| composition | magnetic order, experimental |
|---|---|
| LaCo5 (P6/mmm, CaCu5 type) | ferromagnetic |
| Cu0.15Mn0.85 (powder, tetragonal, nearly cubic) | antiferromagnetic |
| SrFe12O19 (M type) | ferrimagnetic |
| Fe2O3 (hematite (α), below spin-reorientation transition at about -11 C; weakly ferromagnetic above) | antiferromagnetic |
| CoO (fcc Co lattice) | antiferromagnetic |
| Fe2.4Mn0.6P | ferromagnetic |
| Sr8Mn3N8 (Sr8[MnN3]2[MnN2], isotypic with monoclinic Sr8[FeN3]2[FeN2]) | antiferromagnetic |
| CrTe2 (P-3m1, monolayer, 1T) | ferromagnetic |
| La0.5Ca0.5MnO3 (charge-ordered, zero field) | antiferromagnetic |
| CrAs (F-43m, film, zincblende, epitaxial on GaAs, ferromagnetic at room temperature) | ferromagnetic |
| Fe3GeTe2 (at low temperature, easy axis out of plane) | ferromagnetic |
| Mn3.8Au0.2N (film) | ferromagnetic |
| Y2Co7 | ferromagnetic |
| U0.5Th0.5Sb2 | antiferromagnetic |
| DyCd6 (powder, 3.5 K) | antiferromagnetic |
| FeF2 (crystalline) | antiferromagnetic |
| Co0.1Fe0.9Cr2S4 (Fd-3m, cubic spinel) | ferrimagnetic |
| Ho(Rh0.3Ir0.7)4B4 | antiferromagnetic |
| NdS1.47 | ferromagnetic |
| FeOOH (goethite, with weak ferromagnetism) | antiferromagnetic |
| SmOs4P12 (Im-3, filled skutterudite) | antiferromagnetic |
| YMnO3 (orthorhombic, E-type collinear order) | antiferromagnetic |
| Er (conical spiral with net moment along c) | ferromagnetic |
| Fe3Sn | ferromagnetic |
| Pb2MnReO6 (C2/m) | ferrimagnetic |
| Ba2Cu3O4Cl2 | antiferromagnetic |
| Tb0.9Y0.1Co3B2 (canted) | ferrimagnetic |
| Fe3AlN (rock salt, Fe/Al disordered, soft ferromagnet) | ferromagnetic |
| CrS2 (film, 1T, CVD-grown thin crystallites on mica, ferromagnetic at room temperature) | ferromagnetic |
| Fe2.4C (ε (hexagonal), approximate composition) | ferromagnetic |
| CrBr3 (bulk) | ferromagnetic |
| HoB12 (Fm-3m, incommensurate modulated, low field) | antiferromagnetic |